Reported measurements

As measured, Dy (hcp) is found to have a unit cell of a = 3.59 Å, c = 5.647 Å. As measured, UCoAl (P-62m, Fe2P type, along c) is found to have a unit cell of c = 3.966 Å. As measured, PbLi (bcc, 502 K) is found to have a unit cell of a = 3.567 Å. Ba(Zn0.5Os0.5)O3 (Fm-3m, (NH4)3FeF6 type) was studied experimentally, and its unit cell equals a = 8.095 Å. K2MnF4 (tetragonal, 4.2 K) was studied experimentally, and its unit cell equals c = 13.242 Å. As measured, Ba7.96Ga15.89Sn30.11 (I-43m, type-VIII clathrate, n-type, Sn flux, 300 K) is found to have a unit cell of a = 11.593 Å. As measured, S (S10, monoclinic, 163 K) is found to have a unit cell of a = 12.533 Å, b = 10.275 Å, c = 12.776 Å. LiCl(H2O) (tetragonal) was studied experimentally, and its unit cell equals a = 3.81 Å, c = 3.88 Å. As measured, CaSiO3 (wollastonite-2M (parawollastonite)) is found to have a unit cell of a = 15.43 Å, b = 7.32 Å, c = 7.07 Å. Ca5(Si3O8(OH))2 (clinotobermorite 9 Å, MDO1 polytype) was studied experimentally, and its unit cell equals a = 11.16 Å, b = 7.3 Å, c = 18.78 Å. Pb2Ca6MnSi6O18(SO4)2(OH)2(H2O)4 (roeblingite, monoclinic) was studied experimentally, and its unit cell equals b = 8.287 Å. Cs2AgAuCl6 (K7_6 type) was studied experimentally, and its unit cell equals a = 7.39 Å, c = 11.03 Å. ErCo1.25Ga0.75 (P63/mmc, MgZn2 type) was studied experimentally, and its unit cell equals a = 5.206 Å, c = 8.428 Å. AgCuSe (fcc, high-temperature phase, stable above 504 K) was studied experimentally, and its unit cell equals a = 6.082 Å. As measured, Ag0.5V0.5PS3 is found to have a unit cell of a = 5.921 Å, b = 10.684 Å, c = 6.755 Å. As measured, Zr (P63/mmc, α-hcp, along a) is found to have a unit cell of a = 3.23 Å.